{"formula": "Ti2O3 (R-3c, α-Al2O3 type, Hill average of single-crystal constants, 296 K)", "source": "measured", "shear modulus [GPa]": 94.51}
{"formula": "Fe3Al2(SiO4)3 (Ia-3d, almandine garnet)", "source": "measured", "shear modulus [GPa]": 95.2}
{"formula": "SiO2 (amorphous, 298 K)", "source": "measured", "shear modulus [GPa]": 31.76}
{"formula": "Mg2Ge (Fm-3m, Voigt average from measured stiffnesses)", "source": "measured", "shear modulus [GPa]": 46.8}
{"formula": "NaCl (Fm-3m, rock salt, Hill average from single-crystal constants, 300 K)", "source": "measured", "shear modulus [GPa]": 14.76}
{"formula": "MgAl2O4 (cubic)", "source": "measured", "shear modulus [GPa]": 108.5}
{"formula": "SiO2 (quartz, isotropic aggregate value)", "source": "measured", "shear modulus [GPa]": 44}
{"formula": "Au (polycrystal, hard drawn)", "source": "measured", "shear modulus [GPa]": 28.5}